Values from experiment

[lab-measured] Ba0.4La1.6Mn2O5 (brownmillerite): unit cell = a = 5.559 Å, b = 16.4 Å, c = 5.667 Å
[lab-measured] CaFe3Si2O8(OH) (ilvaite, monoclinic): unit cell = a = 13.01 Å, b = 8.804 Å, c = 5.852 Å
[lab-measured] TbCo3.2Ga1.8 (HoNi2.6Ga2.4 type): unit cell = a = 8.732 Å, c = 4.048 Å
[lab-measured] ErIr4B4 (P42/nmc, CeCo4B4 type): unit cell = a = 5.408 Å, c = 7.278 Å